Measured properties

AgBr (Fm-3m, NaCl structure) by measurement -> elastic constant C11 56 GPa
NiCr2O4 (Fd-3m, spinel) by measurement -> elastic constant C11 252 GPa
Co (P63/mmc, hcp, 298 K) by measurement -> elastic constant C11 307 GPa
MgSiO3 (orthorhombic perovskite, 298 K) by measurement -> elastic constant C11 515 GPa
Ag (Fm-3m, fcc, 298 K) by measurement -> elastic constant C11 122.2 GPa
Se (amorphous, 298 K) by measurement -> elastic constant C11 14.36 GPa
Ge (Fd-3m, diamond, 298 K) by measurement -> elastic constant C11 128.4 GPa
Ni3Al (γ') by measurement -> elastic constant C11 227 GPa